Experimental results

composition & method & Curie temperature [K] \\
\hline
Fe(Fe(CN)6)(H2O)4 (Prussian blue analogue) & experiment & 22.6 \\